[lab-measured] GaN (typical approximate value, with Ni): Schottky barrier for electrons = 1 eV
[lab-measured] SiO2 (amorphous, film, SiO2 electron affinity taken as 0.9 eV, with Hg): Schottky barrier for electrons = 4.3 eV
[lab-measured] GaP (n-type, chemically etched surface, with Al, 300 K): Schottky barrier for electrons = 1.14 eV
[lab-measured] SiC (P63mc, 4H, as-deposited contact, average, with WC): Schottky barrier for electrons = 1.12 eV
[lab-measured] Al2O3 (film, with W): Schottky barrier for electrons = 3.9 eV
[lab-measured] GaAs (n-type, NH4OH:H2O cleaned, as-deposited contact, with Cu): Schottky barrier for electrons = 0.91 eV
[lab-measured] SiC (P63mc, (0001) face, 4H, Si face, zero-field barrier, with Ni): Schottky barrier for electrons = 1.6 eV
[lab-measured] Si (with Pt): Schottky barrier for electrons = 0.8 eV